Laboratory data

composition, source, heat capacity [cal/(mol K)]
"BaCl2(H2O)1 (mean over range, 273 to 307 K)", measured, 28
"Pb (Fm-3m, fcc, 293 K)", measured, 6.4
Pd4S (298.15 K), measured, 27
"Mn2O3(H2O) (mean Cp over the range, 290 to 325 K)", measured, 31
"CeO2 (mean value over a temperature interval, 299 K)", measured, 16
PbSO4 (298 K), measured, 25
"CaSO4(H2O)2 (selenite, 298 K)", measured, 44
As (290 K), measured, 5.9
PuH3 (298 K), measured, 10
Na2O (298 K), measured, 16
Sb2S3 (298 K), measured, 29
UO2Cl2 (298 K), measured, 26
"U (α, 298.15 K)", measured, 6.6
"FeCO3 (siderite, 298 K)", measured, 20
"SiO2 (coesite, 298 K)", measured, 11
Te (298.15 K), measured, 6.1
BeF2, measured, 12
Na2B4O7 (289 to 371 K), measured, 48
BaS (293 K), measured, 12
CuSO4 (273 to 293 K), measured, 24
"SiO2 (cristobalite, 300 K)", measured, 11
"Mo (Im-3m, bcc)", measured, 5.7
ZnSO4(H2O)6 (298 K), measured, 86
"Na2B4O7 (amorphous, glass, 298 K)", measured, 44